Reported measurements

According to lab measurements, ZrO2 (film, absorption threshold, approximate, annealed at 900 C, VUV spectroscopic ellipsometry) has an optical gap of 5.7 eV. In the laboratory, TmTe (Fm-3m, absorption) shows an optical gap of 0.22 eV. In the laboratory, SiC (R3m, 15R, exciton energy gap, indirect, 2 to 8 K) shows an optical gap of 2.99 eV. In the laboratory, ZnO (P63mc, film, wurtzite, RF sputtered, PL and UV-visible spectroscopy) shows an optical gap of 3.26 eV. According to lab measurements, BN (film, hexagonal, excitonic absorption edge, optical absorption Tauc plot) has an optical gap of 5.8 eV. According to lab measurements, HfS2 (P-3m1, CdI2 type, indirect, optical absorption) has an optical gap of 1.96 eV. In the laboratory, TeO2 (amorphous) shows an optical gap of 3.44 eV. In the laboratory, BN (F-43m, zincblende, absorption edge, approximate, optical absorption) shows an optical gap of 6.3 eV. According to lab measurements, C60 (fullerite, onset of bulk Frenkel exciton absorption, optical absorption, 4.2 K) has an optical gap of 1.81 eV. According to lab measurements, Cu3N (film, doped with 0.23 at% Ag) has an optical gap of 1.3 eV. According to lab measurements, In2O3 (Ia-3, film, 1.1e+21 carriers per cm³, bixbyite, doped with 15 wt% SnO2, Burstein-Moss shifted, optical transmission) has an optical gap of 4.23 eV. In the laboratory, TiO2 (P42/mnm, powder, rutile, mixed anatase-rutile powder, diffuse reflectance Tauc plot) shows an optical gap of 3.0 eV.